| compound | linear thermal expansion coefficient [10⁻⁶/K], measured |
|---|---|
| MgAl2O4 (ceramic, spinel, 293 to 773 K) | 7.2 |